## Mg0.8Fe0.2SiO3 (orthorhombic pyroxene, 298 K)
Measured results
elastic constant C23: 46 GPa

## U (α, 293 K)
Measured results
elastic constant C23: 107 GPa

## MgSiO3 (perovskite, adiabatic, 298 K)
Measured results
elastic constant C23: 146 GPa

## Mg0.94Fe0.06SiO3 (orthorhombic pyroxene, 298 K)
Measured results
elastic constant C23: 46.6 GPa

## Ni2SiO4 (olivine, 298 K)
Measured results
elastic constant C23: 113 GPa

## Ga
Measured results
elastic constant C23: 28.04 GPa

## Ga (orthorhombic)
Measured results
elastic constant C23: 31 GPa

## BaSO4 (barite, 298 K)
Measured results
elastic constant C23: 29.8 GPa